{"formula": "AgHoS2 (monoclinic AgYbS2 type)", "source": "measured", "unit cell": "a = 7.65 Å, b = 7.65 Å, c = 11.99 Å"}
{"formula": "Ir5Mg2P0.7B2 (P4/mbm)", "source": "measured", "unit cell": "a = 9.29 Å, c = 2.9 Å"}
{"formula": "CsBiNb2O7 (Dion-Jacobson)", "source": "measured", "unit cell": "a = 5.5 Å, b = 5.42 Å, c = 11.38 Å"}
{"formula": "ZrSe2 (octahedral, metal-rich sample)", "source": "measured", "unit cell": "a = 3.77 Å, c = 6.14 Å"}
{"formula": "PtF6 (cubic)", "source": "measured", "unit cell": "a = 6.21 Å"}
{"formula": "U3O8 (orthorhombic)", "source": "measured", "unit cell": "a = 6.72 Å, c = 4.15 Å"}
{"formula": "Y2Si2O7 (monoclinic, unique axis c setting)", "source": "measured", "unit cell": "a = 4.66 Å, b = 5.54 Å, c = 10.78 Å"}
{"formula": "ThGeO4 (I41/amd, zircon (β), thermally prepared)", "source": "measured", "unit cell": "c = 6.55 Å"}
{"formula": "K2MgCl4 (I4/mmm, K2NiF4 type)", "source": "measured", "unit cell": "a = 4.94 Å, c = 15.58 Å"}
{"formula": "Si (Fd-3m, diamond cubic)", "source": "measured", "unit cell": "a = 5.43 Å"}
{"formula": "CaMnFe(PO4)2(OH)(H2O)4 (manganosegelerite)", "source": "measured", "unit cell": "a = 14.89 Å, b = 18.79 Å"}
{"formula": "SiO2 (Fd-3m, β-cristobalite, 678 K)", "source": "measured", "unit cell": "a = 7.14 Å"}
{"formula": "PbTeO3 (plumbotellurite)", "source": "measured", "unit cell": "a = 8.42 Å, b = 13.74 Å, c = 9.2 Å"}
{"formula": "Cu0.5Fe1.3Rh1.2S4 (Fd-3m, spinel)", "source": "measured", "unit cell": "a = 9.8 Å"}
{"formula": "Ni3Pb2S2", "source": "measured", "unit cell": "a = 11.15 Å, c = 13.66 Å"}
{"formula": "Pr2SiO5", "source": "measured", "unit cell": "a = 9.25 Å, b = 7.3 Å, c = 6.94 Å"}
{"formula": "TaC0.90 (γ)", "source": "measured", "unit cell": "a = 4.46 Å"}
{"formula": "Al4SiO8 (2/1 mullite)", "source": "measured", "unit cell": "a = 7.59 Å, b = 7.69 Å, c = 2.89 Å"}
{"formula": "Bi6Zn2Ta4O21 (β, high-temperature form (H-BZT))", "source": "measured", "unit cell": "a = 13.02 Å, b = 7.65 Å, c = 12.18 Å"}
{"formula": "Co (hcp)", "source": "measured", "unit cell": "a = 2.51 Å, c = 4.07 Å"}
{"formula": "GdNi (FeB type (B27))", "source": "measured", "unit cell": "a = 6.93 Å, c = 5.43 Å"}
{"formula": "Sc2PbSe4 (orthorhombic)", "source": "measured", "unit cell": "a = 12.2 Å, b = 3.91 Å, c = 14.28 Å"}
{"formula": "Cs3VF6 (high-temperature form)", "source": "measured", "unit cell": "a = 9.47 Å"}
{"formula": "HgAl2Se4", "source": "measured", "unit cell": "a = 5.71 Å"}